Q: What heat capacity has been measured for GdCl3(H2O)6 (extrapolated from below about 260 K to 298 K, 298 K)?
A: 82.7 cal/(mol K).